compound & method & Néel temperature [K] \\
\hline
Sr2EuRuO6 (double perovskite) & experiment & 31 \\
DyNiC2 (Amm2, CeNiC2 type) & experiment & 10 \\
K0.8Fe1.6Se2 (approximate) & experiment & 550 \\
CrSb (P63/mmc, B8_1) & experiment & 720 \\
Cs3C60 (fcc) & experiment & 2.2 \\
EuTe (Fm-3m, rock salt) & experiment & 9.58 \\
UPt3 (approximate) & experiment & 5 \\
Cs2FeF5 & experiment & 5 \\
ErMo6Se8 (Chevrel phase, complex magnetic structure) & experiment & 1.1 \\
Sr3Ir2O7 (weak ferromagnetic moment at onset) & experiment & 285 \\
KNiF3 & experiment & 245 \\
Ho (P63/mmc, hcp, helical antiferromagnet, conical ferromagnetic at lower temperature) & experiment & 133 \\
UPt3 (trigonal) & experiment & 5.5 \\
MnO (NaCl structure) & experiment & 118 \\
Ir2MnGa (L21, approximate) & experiment & 65 \\
RbFeF4 (α) & experiment & 133.4 \\
SrFeO2.91 (cubic perovskite, quenched under oxygen pressure) & experiment & 110 \\
CoO (NaCl type, tetragonally distorted) & experiment & 291 \\
ErFe3(BO3)4 & experiment & 39 \\
MnIn0.8Cr1.2S4 & experiment & 16 \\
CrSBr (Pmmn, bulk) & experiment & 132 \\
(NH4)2MnF5 (Pnma) & experiment & 7.5 \\
U2Os3Al9 (Cmcm, Y2Co3Ga9 type) & experiment & 7 \\
TbMnO3 (Pnma, orthorhombic perovskite, approximate; incommensurate to paramagnetic transition) & experiment & 40 \\
UPt3 (very weak long-range order, possibly not intrinsic) & experiment & 5 \\
K3Fe(CN)6 (P21/c) & experiment & 0.129 \\
CrAs & experiment & 265 \\
Er (approximate, to sinusoidally modulated structure) & experiment & 80 \\
(NH4)2Mn(SO4)2(H2O)6 (canted antiferromagnet, broad transition) & experiment & 0.173 \\
KCuF3 & experiment & 39.5 \\
Ca2FeCoO5 (Pbcm, brownmillerite) & experiment & 580 \\
TbPO4 (antiferromagnetic-like transition, approximate) & experiment & 2.1 \\